Experimental results

formula, source, extinction coefficient
FeAl2 (at 505 nm), experimental, 2.36
Cu (at 800 nm), experimental, 4.84
Ag (at 532 nm), experimental, 3.08
"Ru (at 13.5 nm, from tabulated atomic scattering factors)", experimental, 0.0171
"Fe (at 150 nm, 298 K)", experimental, 1.18
"LiNbO3 (at 193 nm, 298 K)", experimental, 1.3
Ni (at 1000 nm), experimental, 5.1
W (at 4762 nm), experimental, 17.6